Reported measurements

FeO (Fm-3m, rock salt, nominal composition, actually Fe-deficient) by measurement -> Néel temperature 198 K
Ca3FeRhO6 by measurement -> Néel temperature 12 K
Dy3Al5O12 by measurement -> Néel temperature 2.53 K
V0.4Cr1.6O3 (approximate) by measurement -> Néel temperature 273 K
MnBr2(H2O)4 by measurement -> Néel temperature 2.124 K
MnTe2 by measurement -> Néel temperature 80 K
FeSn2 (I4/mcm, Cu2Al type) by measurement -> Néel temperature 380 K
TbMn6Ge6 by measurement -> Néel temperature 427 K
Rb2FeF5 (Pnma) by measurement -> Néel temperature 8 K
Ti0.346Fe0.654 by measurement -> Néel temperature 281 K
CePd2In by measurement -> Néel temperature 1.2 K
Ba0.84K0.16Fe2As2 (in field of about 9 T) by measurement -> Néel temperature 102 K